Values from experiment

## CaSO4 (at 589 nm, anhydrite (insoluble, orthorhombic), least principal value)
Experimental results
refractive index: 1.57

## CsH2AsO4 (at 550 nm, along c)
Experimental results
refractive index: 1.55